{"formula": "Ag9TlTe5 (R-3c, rhombohedral)", "source": "experimental", "melting point [K]": 772}
{"formula": "Ni (99.95% Ni and Co)", "source": "experimental", "melting point [K]": 1730}
{"formula": "Pb (approximate)", "source": "experimental", "melting point [K]": 599}
{"formula": "U", "source": "experimental", "melting point [K]": 1410}
{"formula": "SiO2 (α-quartz, approximate)", "source": "experimental", "melting point [K]": 1670}
{"formula": "Cu2SnS3 (melting or peritectic decomposition)", "source": "experimental", "melting point [K]": 1130}
{"formula": "TiBe2", "source": "experimental", "melting point [K]": 1700}
{"formula": "Sn (crystal I)", "source": "experimental", "melting point [K]": 505}